As measured, Ge (n-type, with Ag) is found to have a Schottky barrier for electrons of 0.56 eV.
As measured, ZnO (film, ideality factor 2.68, film on Si, with Au, 298 K) is found to have a Schottky barrier for electrons of 0.68 eV.
Si (n-type, about 0.5 ohm cm, with Al) was studied experimentally, and its Schottky barrier for electrons equals 0.61 eV.
CdS (n-type, chemically prepared surface, with Pt, 300 K) was studied experimentally, and its Schottky barrier for electrons equals 1.1 eV.
As measured, Si (n-type, with Mg) is found to have a Schottky barrier for electrons of 0.4 eV.
As measured, Si (earlier reports, (111) and (100) substrates, with NiSi2) is found to have a Schottky barrier for electrons of 0.66 eV.
CdTe (n-type; average where reported values spread, with Pt, 300 K) was studied experimentally, and its Schottky barrier for electrons equals 0.89 eV.
As measured, Al0.09Ga0.91N (film, Ni/Au contact, as-deposited, with Ni) is found to have a Schottky barrier for electrons of 0.89 eV.